Laboratory data

MgSiO3 (orthoenstatite, isothermal) by measurement -> pressure derivative of the bulk modulus 8.6
UO2 (Fm-3m, fluorite) by measurement -> pressure derivative of the bulk modulus 7